compound & method & unit cell \\
\hline
Fe11S12 (pyrrhotite-6C, monoclinic) & experiment & a = 6.895 Å, b = 11.954 Å, c = 34.518 Å \\